Experimental results

Experiments find that GdB6 has a work function of 2.5 eV.